Pu (polycrystal, 298 K) | experimental | Poisson's ratio 0.18